Reported measurements

When FeSe (monolayer, zero resistance, single layer on SrTiO3(001), FeTe capped) is measured, the superconducting temperature is 23.5 K.
When Nb0.26Re0.74 (I-43m, α-Mn type (χ phase)) is measured, the superconducting temperature is 7.2 K.
When Nb3Ge (Pm-3n, A15, midpoint, neutron irradiated to 2.1e19 n/cm2, disordered) is measured, the superconducting temperature is 8.3 K.
Researchers measured SN (chain polymer (SN)x) and found that its superconducting temperature is 0.25 K.
Researchers measured Nd1.86Ce0.14CuO4 (approximate value, oxygen-reduced crystal) and found that its superconducting temperature is 25 K.
When LaMo6Se8 (PbMo6S8 type) is measured, the superconducting temperature is 11.4 K.
Researchers measured La1.85Sr0.15CuO4 (film, epitaxial film on SrTiO3, nominal composition) and found that its superconducting temperature is 29 K.
When Mo (bcc) is measured, the superconducting temperature is 0.915 K.
When Nb0.82Al0.18 (Pm-3n, polycrystal, A15, Al content approximate, inferred; early-stage A15 phase in reacted Nb/Al composite wire) is measured, the superconducting temperature is 14 K.
Researchers measured Pb2Sr2Y0.5Ca0.5Cu3O8 and found that its superconducting temperature is 45 K.
Researchers measured Ca3Rh4Ge13 (cP40 (Pr3Rh4Sn13 type)) and found that its superconducting temperature is 2.1 K.
When BaBi0.25Pb0.75O3 (tetragonal perovskite) is measured, the superconducting temperature is 13 K.
When YBa2Cu3O7 (orthorhombic, plateau value, oxygen content approximate) is measured, the superconducting temperature is 90 K.
Researchers measured PbSr2Ca2Cu3O9 (pseudotetragonal, highest Tc) and found that its superconducting temperature is 122 K.
Researchers measured Hg (solid, isotopic mass 203.4 amu) and found that its superconducting temperature is 4.146 K.
When Hg0.6Ti0.4Ba2Ca2Cu3O8.4 (1223, after annealing, midpoint, nominal composition before annealing) is measured, the superconducting temperature is 132 K.
When SmFeAsO0.8F0.2 (P4/nmm, ZrCuSiAs type) is measured, the superconducting temperature is 58 K.
When Nb0.1Mo0.9 is measured, the superconducting temperature is 0.3 K.
Researchers measured YBa2Cu3O7 (ceramic, approximate; oxygen content 7-x) and found that its superconducting temperature is 93 K.
Researchers measured Y2C3 (I-43d, Pu2C3 type) and found that its superconducting temperature is 15 K.
When NbN (powder, cubic) is measured, the superconducting temperature is 14.3 K.
Researchers measured ErRh4B4 (P42/nmc, re-entrant, normal again near 0.9 K) and found that its superconducting temperature is 8.7 K.
Researchers measured Pt0.222V0.778 (Pm-3n, A15) and found that its superconducting temperature is 0.98 K.
When CeCoIn5 (HoCoGa5 type) is measured, the superconducting temperature is 2.3 K.
When TlBa2Ca2Cu3O9 (quenched, oxygen loss about 0.03 per formula, maximum) is measured, the superconducting temperature is 120 K.
When H0.05Nb0.95 (cubic, bcc) is measured, the superconducting temperature is 7.83 K.
Researchers measured Tl2Ba2Ca2Cu3O10 (zero-resistance temperature, oxygen content nominal) and found that its superconducting temperature is 125 K.
Researchers measured YBa2Cu3O7 (approximate value) and found that its superconducting temperature is 89 K.
Researchers measured Nb0.9Ti0.1 (Im-3m, bcc) and found that its superconducting temperature is 9.61 K.
When K1.5Rb1.5C60 is measured, the superconducting temperature is 22.15 K.
Researchers measured GdO0.83F0.17FeAs (1111) and found that its superconducting temperature is 36 K.
Researchers measured MoTe2 (1T', low-temperature non-centrosymmetric phase) and found that its superconducting temperature is 0.1 K.